La₅Ge₃ has a band gap of 0 eV. It is a metal.

LaRu₄Sb₁₂ is a metallic conductor, and has no band gap.